Reported measurements

formula & method & heat capacity [J/(mol K)] \\
\hline
CuO (tenorite, 298.15 K) & experiment & 42.3 \\